- B4C (50 gf load): microindentation hardness (experimental) 3700 kgf/mm²
- Ni (film, deposited at 260 °C, grain size 3.7 um, 298 K): microindentation hardness (experimental) 125 kgf/mm²
- CsI (Pm-3m, (100) face, CsCl type, bulk value): microindentation hardness (experimental) 12 kgf/mm²
- TlCl0.6Br0.4 (mixed crystal at melting minimum; percent composition taken as mol%): microindentation hardness (experimental) 35 kgf/mm²
- TaC (50 g load): microindentation hardness (experimental) 1800 kgf/mm²
- Pd0.689Co0.311 (film, electrodeposited from pyrophosphate bath): microindentation hardness (experimental) 315 kgf/mm²
- Ni3Al (single-phase casting): microindentation hardness (experimental) 300 kgf/mm²
- TaSi2 (100 g load): microindentation hardness (experimental) 1560 kgf/mm²